Values from experiment

By experiment, one obtains for K0.5Na0.5NbO3 (ceramic, 94.4% dense) a piezoelectric coefficient d33 of 80 pC/N.
Measurements on Pb0.99Mo0.01Zr0.57Ti0.42O3 (ceramic, sintered in air, poled at 4 MV/m) yield a piezoelectric coefficient d33 of 150 pC/N.
Measurements on Ba0.844Ca0.156Zr0.096Ti0.904O3 (ceramic, perovskite, 0.15 wt% ZnO added, sintered at 1450 C) yield a piezoelectric coefficient d33 of 576 pC/N.
By experiment, one obtains for BaTiO3 (ceramic, tetragonal, approximate, 298 K) a piezoelectric coefficient d33 of 190 pC/N.